{"formula": "NiO (film, acceptor, first ionization (0/-1), sputtered film, for Ni vacancy)", "source": "measured", "defect level above the valence band [eV]": 0.35}
{"formula": "GaAs (acceptor, complex center, for Ge)", "source": "measured", "defect level above the valence band [eV]": 0.08}
{"formula": "Si (donor, 0/+ transition, approximate, for divacancy)", "source": "measured", "defect level above the valence band [eV]": 0.19}
{"formula": "Si (donor, p-type, electron irradiated, annealed at 200 C, tentative assignment, for divacancy-oxygen complex)", "source": "measured", "defect level above the valence band [eV]": 0.24}
{"formula": "SiC (R3m, 15R, acceptor, for Al)", "source": "measured", "defect level above the valence band [eV]": 0.221}
{"formula": "Si (acceptor, attributed to interstitial Pt, for Pt)", "source": "measured", "defect level above the valence band [eV]": 0.42}
{"formula": "Si (ion-implanted impurity, for Be)", "source": "measured", "defect level above the valence band [eV]": 0.42}
{"formula": "Si (bistable defect, one of two configurations, for interstitial Cu-substitutional Au pair)", "source": "measured", "defect level above the valence band [eV]": 0.42}
{"formula": "Ge (substitutional, acceptor, 0/- transition, for Au)", "source": "measured", "defect level above the valence band [eV]": 0.135}
{"formula": "Si (substitutional, one of two levels, charge states 0, -, 2-, for Zn)", "source": "measured", "defect level above the valence band [eV]": 0.316}
{"formula": "GaN (deep acceptor, for C)", "source": "measured", "defect level above the valence band [eV]": 0.9}
{"formula": "Si (donor, for Cr-B pair)", "source": "measured", "defect level above the valence band [eV]": 0.29}
{"formula": "SiC (P63mc, 6H, deep acceptor, for boron-related D centre)", "source": "measured", "defect level above the valence band [eV]": 0.58}
{"formula": "Si (acceptor, atomic configuration uncertain, for Cu)", "source": "measured", "defect level above the valence band [eV]": 0.24}
{"formula": "GaAs (acceptor, second ionization level (E2), for Cu)", "source": "measured", "defect level above the valence band [eV]": 0.47}
{"formula": "Al0.2Ga0.8As (acceptor, apparent thermal activation energy for hole emission, T^2-corrected, not corrected for capture cross section, for Fe)", "source": "measured", "defect level above the valence band [eV]": 0.59}